Task: give the experimental result for GaN (P63mc, film, wurtzite, E1, 2 um film on sapphire, 298 K).
Answer: zone-centre TO phonon 561 cm⁻¹

Q: What zone-centre TO phonon has been measured for KBr?
A: 118 cm⁻¹.

Q: What zone-centre TO phonon has been measured for PbTe (300 K)?
A: 32 cm⁻¹.

Q: What zone-centre TO phonon has been measured for C (Fd-3m, film, diamond, ultrananocrystalline film, zone-centre Raman line)?
A: 1330 cm⁻¹.